## Li (divacancy term of two-exponential fit, for Li)
Measured results
activation energy of diffusion: 67 kJ/mol

## Co (chemical diffusion, 0-10 at% Mo, for Mo, 1273 to 1573 K)
Measured results
activation energy of diffusion: 262.9 kJ/mol

## AgCl (for Fe, 505 to 722 K)
Measured results
activation energy of diffusion: 122.3 kJ/mol

## TiO2 (P42/mnm, rutile, diffusion of water, for H2O)
Measured results
activation energy of diffusion: 300 kJ/mol

## Ni (fcc, assessed from compiled data, bulk lattice diffusion, for Ni, 298 to 1728 K)
Measured results
activation energy of diffusion: 287 kJ/mol

## Ni (Fm-3m, fcc, for Ni)
Measured results
activation energy of diffusion: 289 kJ/mol

## Cu (fcc, self-diffusion, for Cu)
Measured results
activation energy of diffusion: 206 kJ/mol

## Mo5SiB2 (T2, integrated interdiffusion coefficient, Mo2B/Mo5Si3 couple, for Si, 1873 to 2073 K)
Measured results
activation energy of diffusion: 355 kJ/mol

## Ti (polycrystal, α, very low N content, for N, 723 to 973 K)
Measured results
activation energy of diffusion: 224 kJ/mol

## Fe (Fm-3m, γ, average of literature values, for O)
Measured results
activation energy of diffusion: 168.5 kJ/mol

## Se (for In, 490 K)
Measured results
activation energy of diffusion: 30.9 kJ/mol

## Nb0.05Ti0.95 (polycrystal, for Fe, 1123 to 1573 K)
Measured results
activation energy of diffusion: 138.6 kJ/mol

## Fe (bcc, for C)
Measured results
activation energy of diffusion: 80.15 kJ/mol

## Pb (polycrystal, for Ni, 432 to 523 K)
Measured results
activation energy of diffusion: 45.4 kJ/mol

## Cr (for N, 331 to 463 K)
Measured results
activation energy of diffusion: 115.1 kJ/mol

## Ti0.867Mn0.133 (for Ti)
Measured results
activation energy of diffusion: 172.1 kJ/mol